Reported measurements

[experimental] Fe (low-temperature saturation value): saturation moment per atom = 2.2 μB
[experimental] Pd2F6 (R-3, LiSbF6 type, 4.2 K): saturation moment per atom = 0.23 μB
[experimental] LuFe2: saturation moment per atom = 0.99 μB
[experimental] Gd3Fe28.0Cr1.0 (C2/m, powder, 298 K): saturation moment per atom = 1 μB
[experimental] Fe (α): saturation moment per atom = 2.2 μB
[experimental] NiCr2O4 (spinel): saturation moment per atom = 0.02 μB
[experimental] MnCr2S4 (Fd-3m, spinel, low temperature, canted Mn sublattice): saturation moment per atom = 0.19 μB
[experimental] TbCo12B6 (R-3m, at 2 T, 4 K): saturation moment per atom = 0.17 μB